Experimental results

By experiment, one obtains for BaF2 (Fm-3m, fluorite) a zone-centre LO phonon of 334 cm⁻¹.
Measurements on InAs (300 K) yield a zone-centre LO phonon of 243 cm⁻¹.
Measurements on RbI (at 77 or 295 K) yield a zone-centre LO phonon of 106 cm⁻¹.
By experiment, one obtains for KCl a zone-centre LO phonon of 212 cm⁻¹.
By experiment, one obtains for ZnTe (F-43m, zincblende, 298 K) a zone-centre LO phonon of 206 cm⁻¹.
By experiment, one obtains for PbS (cubic) a zone-centre LO phonon of 223 cm⁻¹.
By experiment, one obtains for ZnO (P63mc, wurtzite, E1) a zone-centre LO phonon of 580 cm⁻¹.
By experiment, one obtains for ZnO (P63mc, wurtzite, A1, 298 K) a zone-centre LO phonon of 577 cm⁻¹.
Measurements on LiF (Fm-3m, rock-salt) yield a zone-centre LO phonon of 663 cm⁻¹.
Measurements on KBr (Fm-3m, NaCl structure, 90 K) yield a zone-centre LO phonon of 167 cm⁻¹.
By experiment, one obtains for CdTe (polished on pitch, 293 K) a zone-centre LO phonon of 167 cm⁻¹.
Measurements on ZnTe (bulk, unstrained) yield a zone-centre LO phonon of 209 cm⁻¹.
Measurements on NaF (Fm-3m, NaCl type) yield a zone-centre LO phonon of 422 cm⁻¹.
By experiment, one obtains for MgS (Fm-3m, NaCl type) a zone-centre LO phonon of 430 cm⁻¹.
Measurements on Si (298 K) yield a zone-centre LO phonon of 520 cm⁻¹.
By experiment, one obtains for InP a zone-centre LO phonon of 350 cm⁻¹.